Measured properties

[lab-measured] RbH2PO4 (I-42d, at 1060 nm, tetragonal, d36): second-harmonic coefficient = 0.41 pm/V
[lab-measured] InAs (at 1058 nm, d14): second-harmonic coefficient = 346 pm/V
[lab-measured] Ba2NaNb5O15 (at 1064 nm, d33): second-harmonic coefficient = 16 pm/V
[lab-measured] BaMgF4 (at 1064 nm, d31): second-harmonic coefficient = 0.023 pm/V
[lab-measured] La2CaB10O19 (d23, relative to KDP d36 = 0.39 pm/V): second-harmonic coefficient = 0.44 pm/V
[lab-measured] CdGa2S4 (at 1064 nm, tetragonal, d36): second-harmonic coefficient = 26 pm/V
[lab-measured] Te (at 10000 nm, d11): second-harmonic coefficient = 650 pm/V
[lab-measured] Ba2NaNb5O15 (mm2, d15, fundamental 1064 nm where available): second-harmonic coefficient = -13 pm/V
[lab-measured] AgGaS2 (d36): second-harmonic coefficient = 13 pm/V
[lab-measured] CdTe (at 1064 nm, d132): second-harmonic coefficient = 109 pm/V
[lab-measured] BaB2O4 (at 1064 nm, β, d31): second-harmonic coefficient = -0.16 pm/V
[lab-measured] HgS (at 10600 nm, cinnabar, d11): second-harmonic coefficient = 50 pm/V
[lab-measured] KH2PO4 (point group -42m, d36): second-harmonic coefficient = 0.5 pm/V
[lab-measured] Li2B4O7 (d31): second-harmonic coefficient = 0.15 pm/V
[lab-measured] InAs (at 10600 nm, d14): second-harmonic coefficient = 210 pm/V
[lab-measured] CdHg(SCN)4 (at 1064 nm, tetragonal, d36): second-harmonic coefficient = 1.8 pm/V